Laboratory data

| composition | magnetic order, measured |
|---|---|
| SrLaMnTiO6 (rhombohedrally distorted perovskite) | ferromagnetic |
| HoVO3 (orthorhombic) | antiferromagnetic |
| Nd0.5Sr0.5MnO3 (perovskite, charge/orbital-ordered state, zero field) | antiferromagnetic |
| FePO4 (bulk crystalline) | antiferromagnetic |
| EuO (non-stoichiometric, oxygen-deficient) | ferromagnetic |
| Ce7Ni3 (incommensurate spin density wave) | antiferromagnetic |
| GdCo11.5Fe0.5B6 (R-3m) | ferrimagnetic |
| EuNiGe3 | antiferromagnetic |
| Fe0.068Ni0.932Cl2 (oblique antiferromagnetic phase, 4.2 K) | antiferromagnetic |
| YBa2Cu3O6 (Cu spins, non-superconducting) | antiferromagnetic |
| MnSeO4 (Cmcm, α, NiSO4 type) | antiferromagnetic |
| Pd2YbSn (Fm-3m, Heusler, coexists with superconductivity) | antiferromagnetic |
| LaFeAsO (orthorhombic) | antiferromagnetic |
| CeCu5Au (ordering vector (0.59 0 0)) | antiferromagnetic |
| MnCrF5 (orthogonal sublattices) | antiferromagnetic |
| MgV2O4 (cubic spinel) | antiferromagnetic |
| Ca2MnRuO6 (Pnma) | ferrimagnetic |
| La0.56Y0.14Ca0.3MnO3 (Pnma, ceramic) | ferromagnetic |
| PrMnO3 (perovskite, A-type) | antiferromagnetic |
| Sc3In (itinerant) | ferromagnetic |
| Fe0.95Rh0.05 (α) | ferromagnetic |
| MgCr2O4 (spinel) | antiferromagnetic |
| VI3 (R-3) | ferromagnetic |
| DyTiO3 (non-collinear) | ferrimagnetic |